Measured properties

Co(ClO4)2(H2O)6 | lab-measured | melting point 170 °C
Gd2SiO5 | lab-measured | melting point 1950 °C
Mn0.5Zn0.5F2 (P42/mnm, rutile) | lab-measured | melting point 897 °C
Mg2Si | lab-measured | melting point 1070 °C
Eu2SiO4 (congruent) | lab-measured | melting point 1960 °C
MgAl2O4 | lab-measured | melting point 2127 °C
Tb (β) | lab-measured | melting point 1356 °C
XeF3Sb2F11 (triclinic) | lab-measured | melting point 82 °C
Li2UCl6 | lab-measured | melting point 430 °C
FeCl2 | lab-measured | melting point 667 °C
COCl2 | lab-measured | melting point -127.78 °C
Sc2O3 (cubic) | lab-measured | melting point 2388 °C